Laboratory data

Experiment gives SiC (constants of hexagonal form) an elastic constant C33 of 564 GPa.
Experiments find that ZnS (hexagonal, 298 K) has an elastic constant C33 of 128 GPa.
Experiment gives CdS (hexagonal) an elastic constant C33 of 94 GPa.
Experiment gives Co (hcp) an elastic constant C33 of 358 GPa.
Experiment gives NiZr2 (293 K) an elastic constant C33 of 145 GPa.
Experiment gives LiNbO3 (299 K) an elastic constant C33 of 228 GPa.
Experiment gives Mg1.86Fe0.14SiO4 (olivine, 298 K) an elastic constant C33 of 235 GPa.
Experiments find that SiO2 (α-quartz, cultured quartz, constant electric field, 296 K) has an elastic constant C33 of 106 GPa.